Cd3As2 (tetragonal) | lab-measured | gap (negative if inverted) -0.19 eV